According to lab measurements, NH4H2PO4 (along c, 298 K) has a static permittivity of 15.
In the laboratory, CaCO3 (aragonite, static, along a) shows a static permittivity of 9.14.
According to lab measurements, Ta2O5 (film, at 100 kHz, crystalline, a-axis oriented, annealed at 750 C) has a static permittivity of 51.7.
According to lab measurements, PbCO3 (cerussite, at about 100 MHz, along a) has a static permittivity of 25.4.